Experimental results

When Pr is measured, the elastic constant C44 is 13.6 GPa.
Researchers measured Er (P63/mmc, hcp, 298 K) and found that its elastic constant C44 is 28.1 GPa.
When NH4H2PO4 (tetragonal, 298 K) is measured, the elastic constant C44 is 8.57 GPa.
Researchers measured KCl (1023 K) and found that its elastic constant C44 is 5.07 GPa.
Researchers measured MgO (Fm-3m, NaCl type, 298 K) and found that its elastic constant C44 is 155.81 GPa.
Researchers measured Li (Im-3m, bcc, 298 K) and found that its elastic constant C44 is 8.8 GPa.
Researchers measured Zr (P63/mmc, α) and found that its elastic constant C44 is 32.1 GPa.
Researchers measured SnO2 (P42/mnm, cassiterite (rutile structure), 298 K) and found that its elastic constant C44 is 103.1 GPa.
Researchers measured GaAs (adiabatic, n-type 1e16 to 1e18 cm-3, median of measurements, 300 K) and found that its elastic constant C44 is 59.4 GPa.
When LiIO3 (hexagonal, constant electric field, 298 K) is measured, the elastic constant C44 is 17.83 GPa.
When GaP (cubic) is measured, the elastic constant C44 is 70.5 GPa.
Researchers measured Fe2O3 (hematite) and found that its elastic constant C44 is 85 GPa.